Laboratory data

[experimental] PbS (from measured expansion, compressibility, heat capacity, 298 K): Grüneisen parameter = 1.94
[experimental] NaBr (at normal volume (V/V0 = 1)): Grüneisen parameter = 1.56
[experimental] Li (bcc): Grüneisen parameter = 1.06
[experimental] Mg (heat capacity taken from Debye model, 298 K): Grüneisen parameter = 1.71
[experimental] Bi2Te3 (average over Brillouin zone): Grüneisen parameter = 1.6
[experimental] BaO (Fm-3m, rock salt, 280 K): Grüneisen parameter = 1.555
[experimental] K (from thermal expansion data, 298 K): Grüneisen parameter = 1.34
[experimental] Cd: Grüneisen parameter = 2.27
[experimental] Fe (73 K): Grüneisen parameter = 1.9
[experimental] Bi (298 K): Grüneisen parameter = 1.11
[experimental] Mg2SiO4 (Fd-3m, spinel, thermodynamic gamma from measured heat capacity): Grüneisen parameter = 1.2
[experimental] YBa2Cu3O7 (oxygen content 7-y, 300 K): Grüneisen parameter = 3
[experimental] RbBr (Fm-3m, NaCl structure, thermodynamic, low temperature): Grüneisen parameter = -0.03
[experimental] CsBr (Pm-3m, CsCl structure, 293 K): Grüneisen parameter = 2.031
[experimental] Fe2SiO4 (spinel, thermodynamic, from measured Cp): Grüneisen parameter = 1.29
[experimental] Mg2Sn (high-temperature value): Grüneisen parameter = 1.27
[experimental] Te (trigonal, 298 K): Grüneisen parameter = 0.83
[experimental] Zn (hexagonal, 298 K): Grüneisen parameter = 2.01
[experimental] Ti (zero-pressure value): Grüneisen parameter = 1.09
[experimental] NaCl (298 K): Grüneisen parameter = 1.61
[experimental] ZnS (F-43m, zincblende, low-temperature limit, from thermal expansion): Grüneisen parameter = -0.14
[experimental] CsBr: Grüneisen parameter = 1.93
[experimental] N2 (Pa-3, α, 8 K): Grüneisen parameter = 1.7
[experimental] NaCl (high-temperature limit): Grüneisen parameter = 1.58
[experimental] SrF2 (Fm-3m, CaF2 structure, thermodynamic): Grüneisen parameter = 1.62
[experimental] EuO (Fm-3m, lattice Grüneisen constant): Grüneisen parameter = 1.9
[experimental] MgO (600 K): Grüneisen parameter = 1.44
[experimental] TlI (Cmcm, orthorhombic, macroscopic): Grüneisen parameter = 3.27
[experimental] Fe: Grüneisen parameter = 1.8
[experimental] LiBr (Fm-3m, NaCl structure): Grüneisen parameter = 1.94
[experimental] Al2O3 (thermodynamic, from αK_T/ρC_V): Grüneisen parameter = 1.33
[experimental] AgCl (Fm-3m, rock salt, 300 K): Grüneisen parameter = 2.08